Experimental results

[experimental] Al2O3 (R-3c, α, load 0.05 kgf): Vickers hardness = 2100 kgf/mm²
[experimental] AlN (ceramic, HV1): Vickers hardness = 1100 kgf/mm²
[experimental] Li2Si2O5 (amorphous, glass, 300 g load): Vickers hardness = 535 kgf/mm²
[experimental] NaBrO3 (75 g load): Vickers hardness = 215 kgf/mm²